Reported measurements

| composition | thermal conductivity [W/(m K)], measured |
|---|---|
| Eu (from smoothed fit to data, 123 K) | 18.033 |
| Al6Si2O13 (ceramic, mullite, bulk density 3.17 g/cm3) | 6.9 |
| Al0.1Ga0.9As0.52Sb0.48 (film, lattice-matched to InP, 300 K) | 3.2 |
| Mo (approximate, at unspecified elevated temperature) | 91.7 |
| TiO2 (373 K) | 6.53 |
| Al2O3 (ceramic, sintered) | 27 |
| Pb (338 K) | 32.7 |
| As2S3 (amorphous, 330 K) | 0.218 |
| Be | 169.5 |
| Ni (773 K) | 61.9 |
| Yb2Zr2O7 (ceramic, fluorite, corrected to full density, 673 K) | 1.61 |
| FeSi2 (Cmce, polycrystal, β, Cr-doped, p-type, 298 K) | 12 |
| C (diamond, 373 K) | 2000 |
| Rb2BaCu8Te10 (300 K) | 1.4 |
| AlN (oxygen impurity 1e20-5e20 cm-3, 300 K) | 200 |
| Ni (polycrystal, 1073 K) | 71.1 |